Values from experiment

- EuRu4B4 (I41/acd, LuRu4B4 type): unit cell (experimental) a = 7.477 Å, c = 15.035 Å
- NH4H2PO4 (body-centered tetragonal): unit cell (experimental) a = 7.48 Å, c = 7.56 Å
- Pb3TeO5 (orthorhombic): unit cell (experimental) a = 5.5 Å, b = 6.6 Å, c = 11.5 Å
- (NH4)4Mo8O26(H2O)4 (triclinic): unit cell (experimental) a = 10.051 Å
- Hg5Ga2Se8 (tetragonal): unit cell (experimental) a = 8.28 Å, c = 11.709 Å
- FeSe (monolayer, 1 unit cell film on graphitised SiC, nearly unstrained): unit cell (experimental) a = 3.7 Å
- LaRu4Sb12 (Im-3, filled skutterudite): unit cell (experimental) a = 9.278 Å
- Sr2MnMoO6 (Fm-3m, rock-salt-ordered double perovskite): unit cell (experimental) a = 8.006 Å
- Nb0.66Hf0.34 (cubic, quenched from 1000 C): unit cell (experimental) a = 3.36 Å
- NaCuFe2(VO4)3 (howardevansite): unit cell (experimental) a = 8.198 Å, b = 9.773 Å, c = 6.651 Å
- Ag2GeS3 (orthorhombic): unit cell (experimental) c = 6.344 Å
- ZrC (Fm-3m, NaCl type): unit cell (experimental) a = 4.7 Å
- TaCr2 (P63/mmc, MgZn2 type (C14), quenched samples): unit cell (experimental) a = 4.932 Å, c = 8.082 Å
- Ca2ZnSi2O7 (P-421m, hardystonite): unit cell (experimental) a = 7.85 Å, c = 5 Å
- Co(VO)2(PO4)2(H2O)4 (I4/mmm): unit cell (experimental) a = 6.264 Å, c = 13.428 Å
- Sr8Al12Ga4Si30 (I-43m, powder, type VIII clathrate, 298 K): unit cell (experimental) a = 10.452 Å
- Fe24AlO6(PO4)17(OH)12(H2O)75 (P63/m, cacoxenite): unit cell (experimental) a = 27.559 Å, c = 10.55 Å
- MnCr2O4 (spinel): unit cell (experimental) a = 8.437 Å
- TaSe3 (monoclinic, high-pressure form, prepared at 2 GPa and 700 C): unit cell (experimental) a = 10.02 Å, b = 3.48 Å, c = 15.65 Å
- Mg2UO2(CO3)3(H2O)18 (bayleyite): unit cell (experimental) a = 26.56 Å, b = 15.256 Å, c = 6.505 Å
- AgGaSe2 (I-42d, powder, chalcopyrite, 751 K): unit cell (experimental) a = 6.04 Å, c = 10.807 Å
- VC (film, near upper (carbon-rich) homogeneity boundary, coating on diamond): unit cell (experimental) a = 4.166 Å
- HfSe2 (film, 1-6 monolayers, MBE on AlN(0001)): unit cell (experimental) a = 3.78 Å
- CeRhSi3 (I4mm, BaNiSn3 type): unit cell (experimental) c = 9.785 Å